Laboratory data

composition & method & formation enthalpy [kcal/mol] \\
\hline
Ni3S2 (298 K) & experiment & -47.7 \\
Na2TeO4 (298 K) & experiment & -313 \\
KBO2 (298 K) & experiment & -237.8 \\
MgS (298 K) & experiment & -79.4 \\
Ca3SiO5 (298 K) & experiment & -688.4 \\
CuCl2 & experiment & -51.63 \\
HgF2 (298 K) & experiment & -105 \\
CaMg(CO3)2 (298 K) & experiment & -556 \\
Hg4Na (298 K) & experiment & -22.4 \\
Co(OH)2 (blue precipitate, 298 K) & experiment & -129.3 \\
CrO2 (298 K) & experiment & -139.4 \\
V2O5 (298 K) & experiment & -373 \\
Nd2S3 (298 K) & experiment & -282 \\
B2O3 (amorphous, 298 K) & experiment & -299.5 \\
CrS1.17 (298 K) & experiment & -39.5 \\
CuO (298 K) & experiment & -37 \\
Na3Bi (hexagonal, 298 K) & experiment & -45.5 \\
Al2O3 (δ, 298 K) & experiment & -398 \\
AgF (fluorargyrite, 298 K) & experiment & -48.9 \\
Re2O7 (recommended mean of two measurements, 298 K) & experiment & -296.7 \\
As4O6 (cubic, senarmontite type, 298 K) & experiment & -312.8 \\
AgReO4 (298 K) & experiment & -176 \\
Ag2S (β, acanthite) & experiment & -7.6 \\
VCl2 (298 K) & experiment & -107 \\